When SiC (P63mc, 6H, acceptor, second level, thermal ionisation, for Be) is measured, the defect level above the valence band is 0.6 eV.

Researchers measured GaAs (acceptor, probably Sn on As site, LPE material, approximate, for Sn) and found that its defect level above the valence band is 0.18 eV.

When Si (donor, second configuration, for Fe-In pair) is measured, the defect level above the valence band is 0.15 eV.

Researchers measured ZnSe0.4Te0.6 (acceptor, for Zn vacancy) and found that its defect level above the valence band is 0.044 eV.

When GaAs (acceptor, 0/- transition, for Ga vacancy) is measured, the defect level above the valence band is 0.42 eV.

Researchers measured Ge (acceptor, approximate value, for Hg) and found that its defect level above the valence band is 0.1 eV.

When GaP (donor, first electron, P site, optical threshold from valence band to 1S(A1), for O) is measured, the defect level above the valence band is 1.453 eV.

When InSb (acceptor, for Cr) is measured, the defect level above the valence band is 0.07 eV.

Researchers measured SiC (P63mc, film, 6H, isolated boron acceptor, for B) and found that its defect level above the valence band is 0.3 eV.

Researchers measured SiC (film, 6H, deep acceptor, boron-related D centre, by DLTS, epitaxial layers, for B) and found that its defect level above the valence band is 0.58 eV.

When Si (donor, +/0 transition, for Au) is measured, the defect level above the valence band is 0.35 eV.

When GaAs (Cr3+ to Cr2+ transition, approximate optical threshold, semi-insulating, for Cr) is measured, the defect level above the valence band is 0.7 eV.

Researchers measured CdTe (acceptor complex, Al-doped, thermal ionization energy, for A-center (Cd vacancy + Al on Cd site)) and found that its defect level above the valence band is 0.13 eV.

When Si (donor, pair axis <111>, for Fe-Al pair) is measured, the defect level above the valence band is 0.2 eV.

Researchers measured ZnO (deep acceptor, (0/-1) transition, N on O site, for N) and found that its defect level above the valence band is 1.46 eV.

Researchers measured Si (acceptor, substitutional, for B) and found that its defect level above the valence band is 0.044 eV.